Mo3Al2C is a metal (Eg = 0 eV). What is the band gap of Al2Te3? It is around 2.5 eV.